Values from experiment

Au (4s, for Au) by measurement -> core-level binding energy 760 eV
Hf (4f7/2, for Hf) by measurement -> core-level binding energy 14.3 eV
Na (bcc, 2p, bulk component, for Na) by measurement -> core-level binding energy 30.595 eV
Zr (3d3/2, for Zr) by measurement -> core-level binding energy 181 eV
Ce (3p3/2, for Ce) by measurement -> core-level binding energy 1184 eV
Si (Si 2p doublet, approximate, for Si) by measurement -> core-level binding energy 99 eV
SiO2 (amorphous, film, Si 2p, one of three resolved bulk components, highest, for Si) by measurement -> core-level binding energy 103 eV
KNiF3 (3p, charging-corrected, relative to vacuum, for K) by measurement -> core-level binding energy 22 eV